Values from experiment

Researchers measured TiO2 (standard enthalpy of atomisation at 298 K, 298 K) and found that its cohesive energy is 1913 kJ/mol.
Researchers measured Tb (hexagonal close-packed, sublimation enthalpy, 298 K) and found that its cohesive energy is 395 kJ/mol.
When Si (enthalpy of atomization at 25 C, 298 K) is measured, the cohesive energy is 450 kJ/mol.
Researchers measured Pb (standard enthalpy of atomisation at 298 K, 298 K) and found that its cohesive energy is 195 kJ/mol.
Researchers measured Li (heat of sublimation at 25 C, 298 K) and found that its cohesive energy is 161.6 kJ/mol.
When Ge (atomization enthalpy at 0 K, 0 K) is measured, the cohesive energy is 372 kJ/mol.
Researchers measured V (bcc, atomization enthalpy at 298 K, 298 K) and found that its cohesive energy is 513.8 kJ/mol.
Researchers measured Ga (atomisation enthalpy at 298 K, 298 K) and found that its cohesive energy is 277 kJ/mol.
When Bi (standard atomization enthalpy) is measured, the cohesive energy is 208 kJ/mol.
When Pb (atomization enthalpy at 0 K, 0 K) is measured, the cohesive energy is 196 kJ/mol.
When Mn (standard enthalpy of atomisation) is measured, the cohesive energy is 279 kJ/mol.
Researchers measured Al (standard sublimation enthalpy, 298 K) and found that its cohesive energy is 330.9 kJ/mol.
Researchers measured Re (atomisation enthalpy) and found that its cohesive energy is 769.9 kJ/mol.
Researchers measured Pt (atomization enthalpy at 298 K, 298 K) and found that its cohesive energy is 565.7 kJ/mol.
Researchers measured Al (sublimation enthalpy to gaseous atoms) and found that its cohesive energy is 326 kJ/mol.
When Cr (atomisation enthalpy at 298 K from standard-state element, 298 K) is measured, the cohesive energy is 397.48 kJ/mol.
When Li (Im-3m, bcc, sublimation enthalpy) is measured, the cohesive energy is 159 kJ/mol.
When Ta (enthalpy of atomization at 25 C, 298 K) is measured, the cohesive energy is 782 kJ/mol.
When PbO (atomisation enthalpy at 298 K, 298.15 K) is measured, the cohesive energy is 661.5 kJ/mol.
Researchers measured Na (standard enthalpy of atomisation from standard state, not 0 K) and found that its cohesive energy is 107.8 kJ/mol.
Researchers measured In (atomization enthalpy of standard state, 298 K) and found that its cohesive energy is 243 kJ/mol.
When P (atomisation enthalpy at 298 K, 298 K) is measured, the cohesive energy is 315 kJ/mol.
Researchers measured Fe (Im-3m, bcc) and found that its cohesive energy is 418 kJ/mol.
When W (enthalpy of atomisation at 298 K, 298 K) is measured, the cohesive energy is 849.8 kJ/mol.